TiRh₃ is a metal, with no band gap. Rh₃Y₇ is a metal (E_g = 0 eV). Bi₃Rh has a band gap of 0 eV. It is a metal. For Rh₃Th₇, the band gap is zero. BiRh is metallic, so its band gap is 0 eV. What is the band gap of CaRh₂? It has none, as it is a metal. BaRh₂ is a metal (E_g = 0 eV). Rh₂Ga₉ has no band gap: it is a metal. Rh₇B₃ is metallic, so its band gap is 0 eV. The band gap of CeRh₂ is 0 eV, as it is metallic.